Measured properties

When HoOs2 (P63/mmc, MgZn2 type, 0 K) is measured, the saturation moment per atom is 2 μB.